Values from experiment

## Si (undoped, 300 K)
Measured results
electron mobility: 0.143 m²/(V s)

## CdSe (300 K)
Measured results
electron mobility: 0.07 m²/(V s)

## Pb0.78Sn0.22Te (film, 1e+17 carriers per cm³, n-type, In-doped epitaxial layer, Hall, 77 K)
Measured results
electron mobility: 3.8 m²/(V s)

## Si (lightly doped n-type, 300 K)
Measured results
electron mobility: 0.15 m²/(V s)

## HgSe (F-43m, zincblende, 298 K)
Measured results
electron mobility: 1.8 m²/(V s)

## HgSe (5.5e+18 carriers per cm³, Hall, 150 K)
Measured results
electron mobility: 1.24 m²/(V s)

## HgTe (F-43m, polycrystal, 7e+16 carriers per cm³, zincblende, Hall, 77 K)
Measured results
electron mobility: 2.25 m²/(V s)

## InSb (pure, 300 K)
Measured results
electron mobility: 8 m²/(V s)

## Si (n-type, 300 K)
Measured results
electron mobility: 0.14 m²/(V s)